Laboratory data

NbC0.98 (Fm-3m, B1 (NaCl type)) was studied experimentally, and its superconducting temperature equals 11.56 K.

As measured, Ag0.25Te0.75 (Pm-3m, simple cubic, metastable phase) is found to have a superconducting temperature of 2.6 K.

As measured, La1.85Sr0.15CuO4 (I4/mmm, tetragonal K2NiF4 type, transition midpoint) is found to have a superconducting temperature of 39.3 K.

Pd2ZrIn (polycrystal, Heusler, magnetic onset at 2.5 mT) was studied experimentally, and its superconducting temperature equals 3 K.

MoN (hexagonal) was studied experimentally, and its superconducting temperature equals 12 K.

Ti0.48Nb0.52 (Im-3m, bcc) was studied experimentally, and its superconducting temperature equals 9.8 K.

As measured, Hg0.75Mo0.25Ba2CuO4 (1201, midpoint, as-synthesised) is found to have a superconducting temperature of 66 K.

C2Li (metastable phase from high-pressure synthesis) was studied experimentally, and its superconducting temperature equals 1.9 K.

Mo0.60Re0.395 (Mo content approximate) was studied experimentally, and its superconducting temperature equals 10.6 K.

As measured, YBa2(Cu0.99Ni0.01)3O7 is found to have a superconducting temperature of 80 K.

NbN0.8 (tetragonal) was studied experimentally, and its superconducting temperature equals 8.9 K.

Ba0.63K0.37Fe2As2 (122, approximate, maximum versus doping) was studied experimentally, and its superconducting temperature equals 39 K.

YBa2Cu3O6.5 (approximate, weakly doped, oxygen content about 6.5) was studied experimentally, and its superconducting temperature equals 50 K.

Bi2Sr2CaCu2O8 was studied experimentally, and its superconducting temperature equals 83 K.

C8K was studied experimentally, and its superconducting temperature equals 0.134 K.

As measured, La1.85Sr0.15CuO4 (oxygen content 4-delta) is found to have a superconducting temperature of 37 K.

As measured, YBa2Cu3O7 (film, onset, PLD film grown at 861 C) is found to have a superconducting temperature of 91.5 K.

As measured, Ca(Fe0.937Co0.063)2As2 (ThCr2Si2 type) is found to have a superconducting temperature of 14.1 K.

Nb77.9Sn11.1Al5.5Ge5.5 (Pm-3n, Cr3Si type) was studied experimentally, and its superconducting temperature equals 13 K.

SmRh4B4 was studied experimentally, and its superconducting temperature equals 2.72 K.

As measured, ErRh4B4 (reentrant, normal again below 0.93 K) is found to have a superconducting temperature of 9 K.

Er1.2Mo6S8 (Chevrel) was studied experimentally, and its superconducting temperature equals 2 K.

La1.85Sr0.15CuO4 (ceramic, resistive midpoint, nominal oxygen content) was studied experimentally, and its superconducting temperature equals 40 K.

As measured, W (film, fcc, metastable, small-grained, approximate value) is found to have a superconducting temperature of 4.6 K.